{"formula": "Fe (γ, chemical diffusion, 0-2 at% Si, for Si, 1479 K)", "source": "measured", "diffusion coefficient [cm²/s]": 4e-10}
{"formula": "Pd0.36Au0.42Ag0.22 (partial (direct) coefficient in ternary alloy, Ag as dependent component, for Au, 898 K)", "source": "measured", "diffusion coefficient [cm²/s]": 4.3e-14}
{"formula": "Fe (α, for C, 773 K)", "source": "measured", "diffusion coefficient [cm²/s]": 4.1e-08}
{"formula": "Fe (0-1.3 at% W, for W, 1553 K)", "source": "measured", "diffusion coefficient [cm²/s]": 3.7e-10}
{"formula": "GaAs (OMVPE-grown, lowest reported value, concentration dependent, for Zn, 898 K)", "source": "measured", "diffusion coefficient [cm²/s]": 7e-17}
{"formula": "Cu9S5 (low-temperature digenite, for Cu, 303 K)", "source": "measured", "diffusion coefficient [cm²/s]": 1.5e-11}
{"formula": "Cu2Te (α, for Cu, 794 K)", "source": "measured", "diffusion coefficient [cm²/s]": 4.66e-06}
{"formula": "Ag (chemical diffusion, 4.81 at.% Cd alloy, for Cd, 1073 K)", "source": "measured", "diffusion coefficient [cm²/s]": 1.3e-09}